composition	magnetic order (experimental)
Ru2MnSi	antiferromagnetic
Co2VSn	ferromagnetic
Y3Fe4.5Sc0.5O12 (Ia-3d, garnet)	ferrimagnetic
PrBa2Cu3O7 (Pr sublattice order)	antiferromagnetic
KFeS2	antiferromagnetic
Mn3O4 (tetragonal spinel)	ferrimagnetic
Ga0.93Mn0.07As (film)	ferromagnetic
HoVO3 (orthorhombic)	antiferromagnetic
YMnO3 (P63cm, hexagonal, A-type, noncollinear triangular Mn spins)	antiferromagnetic
NiPt (chemically disordered, quenched from 1200 C)	ferromagnetic
CrS	antiferromagnetic
CeFe1.7Ir0.3Al10 (Cmcm, polycrystal, YbFe2Al10 type)	antiferromagnetic
Gd (crystalline)	ferromagnetic
Fe0.32NbS2 (P6322, stripe phase)	antiferromagnetic
LiHoF4 (along c)	ferromagnetic
Mn3.5Co0.5N (Pm-3m, powder, antiperovskite, canted, weak ferromagnetic component; ferrimagnetic between 256 and 400 K)	antiferromagnetic
GdCo3B2	ferrimagnetic
ErPd2Si (Pnma, Fe3C type)	ferromagnetic
CuFeS2 (chalcopyrite, tetragonal)	antiferromagnetic
NdFe4P12 (filled skutterudite)	ferromagnetic
FeClMoO4 (tetragonal layered)	antiferromagnetic
Cr11Ge19 (Mn11Si19 type)	ferromagnetic
GdFe5	ferrimagnetic
CoPt (ordered)	ferromagnetic
CrCl3 (ferromagnetic layers stacked antiferromagnetically, spins in layer planes)	antiferromagnetic
NdBa2Cu3O6.5 (rare-earth moment ordering)	antiferromagnetic
LiMnPO4 (4.2 K)	antiferromagnetic
MnAs (P63/mmc, NiAs type)	ferromagnetic
KFe1.5Se2 (122 phase, rhombus iron vacancy order, stripe order)	antiferromagnetic
Yb2Sn2O7 (Fd-3m, pyrochlore, splayed ferromagnet)	ferromagnetic
Y(Co0.87Al0.13)2	ferromagnetic
Pr0.6Ca0.4MnO3 (charge-ordered)	antiferromagnetic